Laboratory data

- LiF (300 K): thermal conductivity (measured) 16 W/(m K)
- LaAl0.25Mg0.5Ta0.25O3 (dense, 1273 K): thermal conductivity (measured) 1.9 W/(m K)
- BN (P63/mmc, hexagonal, pyrolytic BN, along a, 1073 K): thermal conductivity (measured) 63 W/(m K)
- BaAl2Si2O8 (celsian, 298 K): thermal conductivity (measured) 3.25 W/(m K)
- Ni (673 K): thermal conductivity (measured) 58.9 W/(m K)
- Na2HPO4(H2O)12: thermal conductivity (measured) 0.51 W/(m K)
- Y3Sc2Ga3O12 (Ia-3d, garnet, undoped, 300 K): thermal conductivity (measured) 8.3 W/(m K)
- Si (film, single-crystal SOI layer, 3 um thick, P-doped 1.0e19 cm-3, 300 K): thermal conductivity (measured) 113 W/(m K)
- Al (polycrystal, 1199 high-purity grade, O temper, 293 K): thermal conductivity (measured) 243 W/(m K)
- Bi (commercially pure metal, 293 K): thermal conductivity (measured) 9 W/(m K)
- Ni (400 K): thermal conductivity (measured) 83.2 W/(m K)
- Cu (pure, 400 K): thermal conductivity (measured) 392 W/(m K)
- C (film, trilayer graphene, three layers, exfoliated, on SiNx substrate, in the basal plane): thermal conductivity (measured) 327 W/(m K)
- NaCl (rock salt, natural, with minute impurities): thermal conductivity (measured) 6.28 W/(m K)
- Mg2Al4Si5O18 (ceramic, cordierite, 293 K): thermal conductivity (measured) 1.26 W/(m K)
- Fe (288 K): thermal conductivity (measured) 79.33 W/(m K)
- N2 (Pa-3, α, 20 K): thermal conductivity (measured) 0.4 W/(m K)
- Al2O3 (approximate value): thermal conductivity (measured) 25 W/(m K)
- Ag6.5Sb6.5Ge37Te50 (rhombohedral, total, approximate value, p-type, 300 K): thermal conductivity (measured) 1.9 W/(m K)
- C (Fd-3m, film, diamond, polycrystalline, microwave plasma CVD, 110 um thick): thermal conductivity (measured) 1200 W/(m K)
- Bi2Te3 (film, 0.7 at% Ni-doped, electrodeposited, fine-grained): thermal conductivity (measured) 0.76 W/(m K)
- Zr0.913Y0.087O1.957 (approximate, 8 wt% yttria-stabilised zirconia, 298 K): thermal conductivity (measured) 2.5 W/(m K)
- SiO2 (quartz): thermal conductivity (measured) 9.6 W/(m K)
- AlN (ceramic, >99.8% purity): thermal conductivity (measured) 260 W/(m K)
- UO2 (ceramic, sintered, 300 K): thermal conductivity (measured) 8.2 W/(m K)
- Hf (hexagonal, 293 K): thermal conductivity (measured) 22 W/(m K)
- Si3N4 (ceramic, sintered reaction-bonded, average of commercial grades): thermal conductivity (measured) 30 W/(m K)
- BaO (200 K): thermal conductivity (measured) 3.8 W/(m K)
- BeO (ceramic, approximate): thermal conductivity (measured) 209.3 W/(m K)
- In2Te3 (F-43m, β, sphalerite, lattice part, 300 K): thermal conductivity (measured) 0.695 W/(m K)
- Cu2O (Pn-3m, cuprite, 163 K): thermal conductivity (measured) 7.76 W/(m K)
- Be (commercially pure metal, 293 K): thermal conductivity (measured) 194 W/(m K)